Ca5C60 has no energy gap: it is a metal.

MoWC2 has no energy gap: it is a metal.